Values from experiment

According to lab measurements, Pu3In (Pm-3m, powder, AuCu3 type, incompletely ordered, for Pu-In) has a bond length of 3.32 Å. According to lab measurements, BaNi(CN)4(H2O)4 (C1 site, for Ni-C) has a bond length of 1.859 Å. In the laboratory, K4Mo2Cl8(H2O)2 (metal-metal bond in binuclear ion, for Mo-Mo) shows a bond length of 2.13 Å. According to lab measurements, (NH4)3BiCl6 (for Bi-Cl) has a bond length of 2.712 Å. According to lab measurements, BN (cubic, four-coordinate structure, for B-N) has a bond length of 1.56 Å. According to lab measurements, Mn2O3 (bixbyite, M1 site, mean of six distances, for Mn-O) has a bond length of 1.993 Å. In the laboratory, NaB15 (Imma, shortest, B(5)-B(6), for B-B) shows a bond length of 1.599 Å. According to lab measurements, Ru2Ge3 (Pbcn, orthorhombic Ru2Ge3 type, shortest of several inequivalent distances, for Ru-Ge) has a bond length of 2.383 Å. In the laboratory, Na2Pd(CN)4(H2O)3 (ion 1, C2 site, uncorrected for thermal motion, for Pd-C) shows a bond length of 2.001 Å. According to lab measurements, KAl2(OH)2AlSi3O10 (muscovite (monoclinic), mean of inner 6 K-O, for K-O) has a bond length of 2.85 Å. In the laboratory, CrS (P63/mmc, NiAs type, for Cr-S) shows a bond length of 2.46 Å. In the laboratory, Gd3Al5O12 (Ia-3d, garnet, tetrahedral site, for Al-O) shows a bond length of 1.781 Å. According to lab measurements, Cu2P2O7 (C2/c, α, to bridging oxygen of diphosphate, for P-O, 298 K) has a bond length of 1.58 Å. According to lab measurements, Ag2F (P-3m1, anti-CdI2 type, for Ag-Ag) has a bond length of 2.814 Å. According to lab measurements, C3.4Co3W10 (P63/mmc, powder, x, for W-C) has a bond length of 2.07 Å. According to lab measurements, RbH2PO4 (I-42d, tetragonal, for O-H, 298 K) has a bond length of 1.043 Å. According to lab measurements, Pb3ZnNb2O9 (R3m, rhombohedral perovskite, nearer of two fitted oxygen shells, for Pb-O) has a bond length of 2.49 Å. According to lab measurements, ZrI2 (CdX2 type, for Zr-I) has a bond length of 2.97 Å. According to lab measurements, CuCl2 (four short bonds of Jahn-Teller elongated octahedron, for Cu-Cl) has a bond length of 2.3 Å. In the laboratory, Th (Fm-3m, α, fcc (A1), for Th-Th, 293 K) shows a bond length of 3.596 Å. In the laboratory, KReO4 (for Re-O) shows a bond length of 1.719 Å. According to lab measurements, Zn2HP3O10(H2O)6 (mean over all PO4 tetrahedra, for P-O) has a bond length of 1.536 Å. According to lab measurements, Rb2Pt(CN)4(FHF)0.36(H2O)1.7 (monoclinic, for Pt-Pt) has a bond length of 2.89 Å. According to lab measurements, ZrSiO4 (shorter of two Zr-O distances, for Zr-O) has a bond length of 2.15 Å.